Q: What pressure derivative of the bulk modulus has been measured for MgO (Fm-3m, rocksalt (B1))?
A: 4.2.

Q: What pressure derivative of the bulk modulus has been measured for MgO (Birch-Murnaghan EoS fit to combined experimental data, 300 K)?
A: 4.

Task: give the experimental result for TiO2 (I41/amd, anatase, 298 K).
Answer: pressure derivative of the bulk modulus 5

Q: What pressure derivative of the bulk modulus has been measured for Mg1.5Fe0.5SiO4 (Imma, wadsleyite, 298 K)?
A: 7.1.

Q: What pressure derivative of the bulk modulus has been measured for CsBr (Pm-3m, CsCl structure, Murnaghan fit to 45 kbar)?
A: 5.3.

Task: give the experimental result for Fe0.950Ni0.050 (α (bcc)).
Answer: pressure derivative of the bulk modulus 4.2

Q: What pressure derivative of the bulk modulus has been measured for SnCl2?
A: 4.9.

Task: give the experimental result for MgAl2O4 (spinel).
Answer: pressure derivative of the bulk modulus 5.2

Task: give the experimental result for Mg2SiO4 (β, wadsleyite, adiabatic).
Answer: pressure derivative of the bulk modulus 4.8

Task: give the experimental result for Mg1.90Fe0.10SiO4 (Fd-3m, ringwoodite, hydrous with 0.79 wt% H2O).
Answer: pressure derivative of the bulk modulus 6.2

Task: give the experimental result for BAs.
Answer: pressure derivative of the bulk modulus 3.9

Task: give the experimental result for CuGeO3.
Answer: pressure derivative of the bulk modulus 6.5